Reported measurements

- SiO2 (amorphous, at 65.26 nm, glass): extinction coefficient (measured) 0.65
- Au (film, at 1500 nm, evaporated, annealed at 400 C, 293 K): extinction coefficient (measured) 10
- Pt (at 690 nm, 298 K): extinction coefficient (measured) 4.4
- Cu2ZnSnS4 (at 619.9 nm, 300 K): extinction coefficient (measured) 0.31
- Cu (film, at 400 nm): extinction coefficient (measured) 2.1
- Pd (at 488 nm): extinction coefficient (measured) 3.5
- WSi2 (I4/mmm, at 193.7 nm, C11b, along c): extinction coefficient (measured) 2.5
- W (at 472 nm, bulk sample): extinction coefficient (measured) 2.3
- Cr (at 550 nm): extinction coefficient (measured) 4.4
- CoSi2 (Fm-3m, at 590 nm, fluorite): extinction coefficient (measured) 1.9
- Pt (at 619.9 nm): extinction coefficient (measured) 4.1
- LiNbO3 (at 1e+06 nm, in the basal plane): extinction coefficient (measured) 0.002
- WSi2 (I4/mmm, at 193.7 nm, C11b, in the basal plane): extinction coefficient (measured) 2.7
- Se (at 344 nm, along c): extinction coefficient (measured) 3.1
- Zn (at 361 nm, 298 K): extinction coefficient (measured) 2.6
- Al (film, at 400 nm): extinction coefficient (measured) 4.5
- Zr (at 4762 nm): extinction coefficient (measured) 10
- Cr3Si (film, at 1549.8 nm, polycrystalline film): extinction coefficient (measured) 2.5
- Si (at 750 nm): extinction coefficient (measured) 0.01
- As2Se3 (amorphous, film, at 632.8 nm, 60 nm film): extinction coefficient (measured) 0.056
- Pd (at 8000 nm): extinction coefficient (measured) 36
- Cu (at 500 nm): extinction coefficient (measured) 2.6
- PbSe (at 632.8 nm): extinction coefficient (measured) 3
- Mo (at 578 nm, bulk sample): extinction coefficient (measured) 3.3
- GaSb (at 10000 nm): extinction coefficient (measured) 0.0093
- AgInTe2 (I-42d, film, at 650 nm, chalcopyrite): extinction coefficient (measured) 0.7
- FeSi2 (film, at 619.9 nm, β, orthorhombic, epitaxial on Si): extinction coefficient (measured) 2.9
- InP (at 619.9 nm): extinction coefficient (measured) 0.32
- Ni (at 633 nm): extinction coefficient (measured) 3.8
- Pt (film, at 640 nm, 44 nm thin film, from fit to measured reflection absorbances): extinction coefficient (measured) 3.3
- Si (amorphous, at 19310 nm): extinction coefficient (measured) 0.031
- KCl (at 61.08 nm): extinction coefficient (measured) 0.41